Measured properties

- Bi2S3: band gap (experimental) 1.3 eV
- Ga0.468In0.532As (direct, lattice matched to InP, 298 K): band gap (experimental) 0.7 eV
- Ag2S (β): band gap (experimental) 1.3 eV
- Cu5LuSe4 (hexagonal, thermal gap from conductivity, conductivity): band gap (experimental) 1.0 eV
- Ag3.91Ba6Sn4.02S16 (cubic): band gap (experimental) 1.9 eV
- Sb2S3 (antimonite): band gap (experimental) 1.7 eV
- SrTiO3 (n-type): band gap (experimental) 3.2 eV
- CuInS2 (chalcopyrite, approximate value): band gap (experimental) 1.5 eV
- Fe2O3 (maghemite, approximate, n-type): band gap (experimental) 2.0 eV
- ZnS (thermal gap, corrected for mobility temperature dependence, intrinsic conductivity): band gap (experimental) 3.7 eV
- ZnS (F-43m, zincblende, 0 K): band gap (experimental) 3.8 eV
- Sn17Zn7P22Br8 (298 K): band gap (experimental) 0.1 eV
- Si (indirect, approached at 0 K, 0 K): band gap (experimental) 1.2 eV
- Ag2CrO4: band gap (experimental) 1.8 eV
- AlP (cubic, 298 K): band gap (experimental) 2.4 eV
- CeOs4Sb12 (Im-3, filled skutterudite, NMR): band gap (experimental) 0.025 eV
- KPbBi3Se6 (hexagonal): band gap (experimental) 0.3 eV
- Pb0.996Eu0.004Te (interband magnetoabsorption, 1.8 K): band gap (experimental) 0.2 eV
- Pr0.7Ca0.3MnO3 (insulating low-temperature ground state): band gap (experimental) 0.3 eV
- AgInSe2 (direct, electroreflectance, 300 K): band gap (experimental) 1.2 eV
- In0.66Ga0.34As (film, intrinsic gap, corrected for Burstein-Moss shift, relaxed layer on InP (001), spectral ellipsometry, 300 K): band gap (experimental) 0.6 eV
- NaInSnS4 (hexagonal): band gap (experimental) 2.4 eV
- ZnSe (F-43m, zincblende, low temperature, from optical absorption edge): band gap (experimental) 2.8 eV
- GaAs0.78P0.22 (direct): band gap (experimental) 1.7 eV